[measured] MgAl2(PO4)2(OH)2 (lazulite): unit cell = a = 7.16 Å
[measured] KNbO3 (orthorhombic): unit cell = a = 3.97 Å, b = 5.7 Å
[measured] PuBi (fcc): unit cell = a = 6.35 Å
[measured] Ba2SiS4 (orthorhombic): unit cell = b = 6.78 Å
[measured] CsSn2I5 (orange form): unit cell = a = 6.4 Å, c = 16.05 Å
[measured] Tl4GeS4 (monoclinic): unit cell = a = 12.5 Å
[measured] HoH0.20 (645 K): unit cell = a = 3.61 Å, c = 5.7 Å
[measured] NH4I (Fm-3m, B1 (rock-salt), phase stable above 255 K): unit cell = a = 7.25 Å
[measured] SmB9O13(OH)4(H2O): unit cell = a = 9.85 Å, b = 16.59 Å, c = 7.69 Å
[measured] NiP2 (NiP2 type, monoclinic): unit cell = b = 5.61 Å
[measured] YCrB4 (298 K): unit cell = a = 5.97 Å
[measured] Al13Co4 (τ2, primitive): unit cell = a = 39.84 Å, b = 8.15 Å, c = 32.23 Å